Laboratory data

GaSb (cubic) | measured | spin-orbit splitting of the valence band 0.76 eV